YbCu2Si2 is a metal, with no band gap.

For YbPdCu4, the band gap is zero.

Rh3Y7 is a metal (E_g = 0 eV).

For MgY6Si2S14, E_g = 2.26 eV.